compound	unit cell (lab-measured)
PrB6 (cubic)	a = 4.148 Å
Co0.5Mg0.5Al2O4 (Fd-3m, spinel, quenched from 1473 K)	a = 8.094 Å